formula & method & refractive index \\
\hline
FeSO4(H2O)4 (P21/c, at 589 nm, rozenite, least principal value) & experiment & 1.527 \\
NaSb(OH)6 (P42/n, at 589 nm, mopungite, in the basal plane) & experiment & 1.614 \\